Si (Fd-3m, diamond cubic) by measurement -> heat of fusion 51 kJ/mol
AlI3 by measurement -> heat of fusion 16 kJ/mol